Q: What Néel temperature has been measured for MnRh2O4?
A: 15 K.

Task: give the experimental result for PrBa2Cu2.96Ga0.04O7 (powder, Pr sublattice ordering).
Answer: Néel temperature 14 K

Q: What Néel temperature has been measured for NpPt3 (approximate, sample 1)?
A: 29 K.

Q: What Néel temperature has been measured for CoGeO3 (Pbca, powder, orthopyroxene)?
A: 34 K.

Task: give the experimental result for ErFeO3 (Er sublattice ordering).
Answer: Néel temperature 3.9 K

Task: give the experimental result for Ba0.84K0.16Fe2As2.
Answer: Néel temperature 102 K

Q: What Néel temperature has been measured for BiFeO3 (R3c, rhombohedral perovskite)?
A: 640 K.

Q: What Néel temperature has been measured for TbAs?
A: 10.5 K.